{"formula": "NbN (Fm-3m, rock salt)", "source": "lab-measured", "melting point [°C]": 2575}
{"formula": "Pb5O4Br2 (incongruent)", "source": "lab-measured", "melting point [°C]": 740}
{"formula": "BiBr3", "source": "lab-measured", "melting point [°C]": 216.8}
{"formula": "PbSiO3", "source": "lab-measured", "melting point [°C]": 766}
{"formula": "WSi2", "source": "lab-measured", "melting point [°C]": 2160}
{"formula": "LiClO4(H2O)3 (congruent melting of hydrate)", "source": "lab-measured", "melting point [°C]": 95.1}
{"formula": "Pd3Sb (β)", "source": "lab-measured", "melting point [°C]": 1185}
{"formula": "ZrN", "source": "lab-measured", "melting point [°C]": 2950}
{"formula": "Gd3Ga5O12 (Ia-3d, approximate)", "source": "lab-measured", "melting point [°C]": 1720}
{"formula": "NaAlSi3O8 (monalbite, congruent)", "source": "lab-measured", "melting point [°C]": 1118}
{"formula": "Zn3Sb2 (orthorhombic)", "source": "lab-measured", "melting point [°C]": 570}
{"formula": "LiNbO3", "source": "lab-measured", "melting point [°C]": 1253}
{"formula": "H2S2", "source": "lab-measured", "melting point [°C]": -87.6}
{"formula": "GeF2Cl2", "source": "lab-measured", "melting point [°C]": -51.8}
{"formula": "Cl2O6 (solid)", "source": "lab-measured", "melting point [°C]": 3}
{"formula": "Cr2O3", "source": "lab-measured", "melting point [°C]": 2265}
{"formula": "KI", "source": "lab-measured", "melting point [°C]": 686}
{"formula": "Th3Si5", "source": "lab-measured", "melting point [°C]": 1745}
{"formula": "PClF2 (triple point)", "source": "lab-measured", "melting point [°C]": -164.8}
{"formula": "V2Zr", "source": "lab-measured", "melting point [°C]": 1300}
{"formula": "XeF4 (solid)", "source": "lab-measured", "melting point [°C]": 117}
{"formula": "ZnIn2Te4 (incongruent)", "source": "lab-measured", "melting point [°C]": 800}
{"formula": "AgAuS (congruent melting uncertain)", "source": "lab-measured", "melting point [°C]": 730}
{"formula": "Pd2.8S (incongruent)", "source": "lab-measured", "melting point [°C]": 635}